Measured properties

composition	density (measured) [g/cm³]
Yb (α (hexagonal close-packed))	6.903
BaAl2Si2O8 (celsian)	3.4